compound, source, density [g/cm³]
BeSeO4(H2O)4 (orthorhombic), measured, 2.03
"Ag3CuS2 (I41/amd, jalpaite)", measured, 6.82